Laboratory data

| composition | transverse speed of sound [km/s], measured |
|---|---|
| MgAl2O4 (Fd-3m, spinel, natural ordered spinel, isotropic average from single-crystal elastic constants, 943 K) | 5.346 |
| Zn (isotropic) | 2.4 |
| CaCO3 (R-3c, calcite, displacement along [0001], along [10-10]) | 3.26 |
| SnO2 (cassiterite) | 3.4 |
| TeO2 (tetragonal, Hill average from single-crystal constants, 298 K) | 1.781 |
| Ge (slow shear, <110> polarisation, along [110]) | 2.75 |
| RbCaF3 (Pm-3m, perovskite, Hill average of measured single-crystal constants, 298 K) | 2.821 |
| Fe2.43Mg0.42Ca0.12Mn0.03Al2Si3O12 (Ia-3d, garnet, along [100]) | 4.75 |
| Cd (hexagonal, polarised along [001], along [100], 293 K) | 1.46 |
| NaBr (along [100], 293 K) | 1.74 |
| Al (approximate) | 3.04 |
| Si (polarized along [1-10], along [110], 293 K) | 4.67 |